BaMn2FeOSi2O7(OH) (C2/m, at 589 nm, ericssonite, middle principal value) was studied experimentally, and its refractive index equals 1.833.

(NH4)2SO4 (at 670.8 nm, mascagnite, least principal value) was studied experimentally, and its refractive index equals 1.5177.

Ho3Al5O12 (Ia-3d, at 589 nm, garnet) was studied experimentally, and its refractive index equals 1.858.

As measured, InN (P63mc, at 1000 nm, wurtzite) is found to have a refractive index of 2.56.

As measured, Cu2Ca2Si3O10(H2O)2 (P21/m, at 589 nm, kinoite, greatest principal value) is found to have a refractive index of 1.676.

SiC (P63mc, 4H) was studied experimentally, and its refractive index equals 2.712.

As measured, AlO(OH) (at 589 nm, I, middle principal value) is found to have a refractive index of 1.722.

As measured, SiO2 (amorphous, film, LPCVD from SiCl2H2 + N2O at 900 C) is found to have a refractive index of 1.46.

As measured, XeO3 (solid, least principal value) is found to have a refractive index of 1.79.

CaFeSiO4 (Pnma, at 589 nm, kirschsteinite, greatest principal value) was studied experimentally, and its refractive index equals 1.743.

As measured, As50S20Se30 (amorphous, infrared glass) is found to have a refractive index of 2.53.

As measured, Ca2V2O7(H2O)2.5 (at 589 nm, greatest principal value) is found to have a refractive index of 1.8.

As measured, KAuClBr3 (at 589 nm, middle principal value) is found to have a refractive index of 2.1.

Si (film, at 532 nm, sputtered layer) was studied experimentally, and its refractive index equals 4.428.

As measured, Tl2Mg(SeO4)2(H2O)6 (at 589 nm, middle principal value) is found to have a refractive index of 1.6337.

CaSO4(H2O)2 (at 589 nm, gypsum, greatest principal value) was studied experimentally, and its refractive index equals 1.531.

Ti (film, at 550 nm, indicative, varies with preparation) was studied experimentally, and its refractive index equals 2.544.

SnI4 (at 535 nm) was studied experimentally, and its refractive index equals 2.161.

CaWO4 (at 589 nm, scheelite, mean index) was studied experimentally, and its refractive index equals 1.92.

As measured, GaP (at 632 nm, 298 K) is found to have a refractive index of 3.3.

Ca(UO2)2(PO4)2(H2O)12 (at 589 nm, least principal value) was studied experimentally, and its refractive index equals 1.555.

SiC (at 1000 nm) was studied experimentally, and its refractive index equals 2.583.

As measured, Ge (Fd-3m, at 4870 nm, diamond) is found to have a refractive index of 4.02.

As measured, NH4HSO4 (at 589.6 nm, single value for anisotropic crystal) is found to have a refractive index of 1.473.

As40S50Se10 (amorphous, at 1550 nm) was studied experimentally, and its refractive index equals 2.49.

GaP (zincblende, 298 K) was studied experimentally, and its refractive index equals 3.45.

As measured, Si3N4 (amorphous, film) is found to have a refractive index of 1.98.

MgCO3 (at 589 nm, magnesite, mean index) was studied experimentally, and its refractive index equals 1.6.

As measured, K2SO4 (Pnma, at 589 nm, arcanite, least principal value) is found to have a refractive index of 1.4935.

As measured, Al2O3 (at 667.8 nm, ruby, Cr-doped (ruby), in the basal plane, 295 K) is found to have a refractive index of 1.7645.

Al2SiO4F2 (at 589 nm, topaz, natural crystal, greatest principal value) was studied experimentally, and its refractive index equals 1.6176.

As measured, NaHCa2Al4(CO3)4(OH)10 (at 589 nm, tunisite, along c) is found to have a refractive index of 1.599.